Experiment gives Nb0.5Zr0.5 (β solid solution, quenched, before annealing) a superconducting temperature of 10 K.
Experiment gives Nb3Ge (Pm-3n, A15) a superconducting temperature of 23 K.
Experiments find that ReTa (P42/mnm, CrFe type (tetragonal)) has a superconducting temperature of 1.3 K.
Experiment gives KC8 (stage-1 graphite intercalation compound, approximate value) a superconducting temperature of 0.14 K.